Values from experiment

By experiment, one obtains for YBa2Cu3O6.77 a superconducting temperature of 67.9 K.

By experiment, one obtains for YGa2 (P6/mmm, C32) a superconducting temperature of 1.68 K.

Measurements on SrAuSi3 yield a superconducting temperature of 1.54 K.

Measurements on TlBa2Ca2Cu3O9 (1223, onset) yield a superconducting temperature of 110 K.

By experiment, one obtains for V3Ga (Pm-3n, A15, maximum versus composition, close to 25 at.% Ga) a superconducting temperature of 15.3 K.

By experiment, one obtains for (V0.89Pd0.11)3Si (Pm-3n, Cr3Si type) a superconducting temperature of 7.5 K.

By experiment, one obtains for V3Si (Pm-3n, A15) a superconducting temperature of 16 K.

Measurements on Nb (zero field) yield a superconducting temperature of 9.2 K.

By experiment, one obtains for Hg (solid, approximate, resistance drop to zero) a superconducting temperature of 4.2 K.

Measurements on Tl0.5Pb0.5Sr2Ca2Cu3O9 yield a superconducting temperature of 115 K.

Measurements on Mo0.225Re0.225Ru0.225Rh0.225Ti0.10 (hcp) yield a superconducting temperature of 4.7 K.

By experiment, one obtains for MgB2 (polycrystal, powder-in-tube wire, approximate, at 20 Oe) a superconducting temperature of 37.5 K.

By experiment, one obtains for Ge1.62Y a superconducting temperature of 2.4 K.

By experiment, one obtains for TlBa2Ca3Cu4O11 (1234) a superconducting temperature of 114 K.

By experiment, one obtains for Cu0.12Bi2Se3 (approximate, Cu-intercalated) a superconducting temperature of 3.8 K.

By experiment, one obtains for MoC a superconducting temperature of 14.3 K.

Measurements on Sr3Rh4Sn13 (Pr3Rh4Sn13 type, cP40) yield a superconducting temperature of 4.3 K.

By experiment, one obtains for AuTl2 (I4/mcm, CuAl2 type (C16), metastable, splat cooled) a superconducting temperature of 4.2 K.

Measurements on YBa2Cu2.8Zn0.2O7 (onset; nominal O7) yield a superconducting temperature of 50 K.

Measurements on YBa2Cu3O7 (film, epitaxial (001) MOCVD film on LaAlO3, oxygen annealed) yield a superconducting temperature of 90 K.

By experiment, one obtains for Tl2Ba2CaCu2O8 (Tl-2212, vacuum annealed) a superconducting temperature of 99 K.

By experiment, one obtains for Ti0.2225Zr0.2225Nb0.2225Ta0.2225V0.11 (Im-3m, film, bcc) a superconducting temperature of 6 K.

Measurements on Sr0.17Bi2Se3 (nominal composition, furnace-cooled from 650 C) yield a superconducting temperature of 3 K.

By experiment, one obtains for SrTiO3 (perovskite, reduced, oxygen-deficient SrTiO3-δ) a superconducting temperature of 0.28 K.

By experiment, one obtains for GdBa2Cu3O7 (approximate value) a superconducting temperature of 95 K.

Measurements on MgB2 (P6/mmm, AlB2 type) yield a superconducting temperature of 40.2 K.

Measurements on Nb3Al0.6As0.4 (Pm-3n, A15) yield a superconducting temperature of 19.2 K.

By experiment, one obtains for YBa2Cu3O7 (nominal; oxygen-deficient, O7-δ) a superconducting temperature of 90 K.

Measurements on Rh5P4 (oP28 (CaFe2O4 type)) yield a superconducting temperature of 1.22 K.

By experiment, one obtains for WC (cubic) a superconducting temperature of 10 K.

By experiment, one obtains for Tl2Ba2Ca2Cu3O10 (2223, oxygen-deficient, O10-delta) a superconducting temperature of 125 K.

By experiment, one obtains for Ca2Al3Si4 (Cmc21, prepared under high pressure) a superconducting temperature of 6.4 K.